Experimental results

In the laboratory, SiC (α, 100 g load, approximate) shows a Knoop hardness of 2800 kgf/mm².

In the laboratory, SiC (100 g load, black crystal) shows a Knoop hardness of 2839 kgf/mm².

In the laboratory, SiC (nominal value) shows a Knoop hardness of 2480 kgf/mm².

According to lab measurements, B4C (100 g load, molded, random orientation) has a Knoop hardness of 2755 kgf/mm².

In the laboratory, ZnS (polycrystal, CVD multispectral grade, 100 g load) shows a Knoop hardness of 160 kgf/mm².

According to lab measurements, Tl6SeI4 (P4/mnc) has a Knoop hardness of 72 kgf/mm².

In the laboratory, Si ((110) face, 25 g load) shows a Knoop hardness of 1150 kgf/mm².

In the laboratory, Al (Fm-3m, (111) face, fcc, along [1-10]) shows a Knoop hardness of 18 kgf/mm².

In the laboratory, CaF2 (fluorite, 25 g load) shows a Knoop hardness of 163 kgf/mm².

According to lab measurements, TiO2 has a Knoop hardness of 879 kgf/mm².

According to lab measurements, (ZnS)0.931(CuAlS2)0.069 (F-43m, zincblende) has a Knoop hardness of 275 kgf/mm².

In the laboratory, CaCO3 (calcite) shows a Knoop hardness of 100 kgf/mm².

In the laboratory, ZnS (F-43m, polycrystal, zincblende, CVD multispectral grade, 100 g load) shows a Knoop hardness of 160 kgf/mm².

In the laboratory, CaB6 (cubic, 100 g load) shows a Knoop hardness of 1640 kgf/mm².

According to lab measurements, MgO (ceramic, approximate, 298 K) has a Knoop hardness of 370 kgf/mm².

According to lab measurements, SiO2 (alpha-quartz, 0.1 kgf load) has a Knoop hardness of 700 kgf/mm².

In the laboratory, TiO2 (0.5 kg load) shows a Knoop hardness of 879 kgf/mm².

According to lab measurements, C (diamond, natural) has a Knoop hardness of 8000 kgf/mm².

According to lab measurements, SiO2 (quartz, load 500 g and over) has a Knoop hardness of 820 kgf/mm².

In the laboratory, Ti ((10-10) face, α, 100 g load, long axis of indenter perpendicular to c, crystal A) shows a Knoop hardness of 86.4 kgf/mm².

In the laboratory, AlN (ceramic, 100 g load) shows a Knoop hardness of 1200 kgf/mm².

In the laboratory, TiB2 (hexagonal, HK 0.1) shows a Knoop hardness of 2700 kgf/mm².

In the laboratory, Cr2O3 (hexagonal) shows a Knoop hardness of 1900 kgf/mm².

According to lab measurements, Be2C (ceramic, hot pressed, 90 to 96% pure, about 92% dense, 298 K) has a Knoop hardness of 2700 kgf/mm².

In the laboratory, SiC shows a Knoop hardness of 2550 kgf/mm².

In the laboratory, HfC (100 g load) shows a Knoop hardness of 2533 kgf/mm².

According to lab measurements, WC (load 500 g and over) has a Knoop hardness of 1800 kgf/mm².

According to lab measurements, NaCl (100 g load) has a Knoop hardness of 18.2 kgf/mm².

In the laboratory, PuO2 (cubic) shows a Knoop hardness of 450 kgf/mm².

In the laboratory, SiO2 (amorphous, fused silica, 200 g load) shows a Knoop hardness of 500 kgf/mm².

According to lab measurements, AlN (100 g load) has a Knoop hardness of 1230 kgf/mm².

According to lab measurements, TaZr7C8 (100 g load) has a Knoop hardness of 1815 kgf/mm².